Reported measurements

As measured, Ge (for Xe) is found to have a heat of adsorption of 17 kJ/mol.
Ni (initial heat of chemisorption, for H2) was studied experimentally, and its heat of adsorption equals 121 kJ/mol.